Laboratory data

CeRh2Si2 (for Ce) by measurement -> effective paramagnetic moment 2.91 μB
U0.6Y0.4Ga2 (P6/mmm, AlB2 type, for U) by measurement -> effective paramagnetic moment 2.7 μB
Tb0.2Gd0.8Al2 (average per rare-earth atom) by measurement -> effective paramagnetic moment 8.36 μB
OsF5 (no Weiss temperature given, for Os, 295.4 K) by measurement -> effective paramagnetic moment 2.31 μB
UGe2 (orthorhombic, Curie-Weiss, above Curie temperature, for U) by measurement -> effective paramagnetic moment 2.8 μB
GdPb3 (Pm-3m, AuCu3 type, for Gd) by measurement -> effective paramagnetic moment 7.6 μB
TbAg2In (Fm-3m, L2_1 (Heusler), for Tb) by measurement -> effective paramagnetic moment 9.62 μB
LaCo12B6 (R-3m, for Co) by measurement -> effective paramagnetic moment 1.93 μB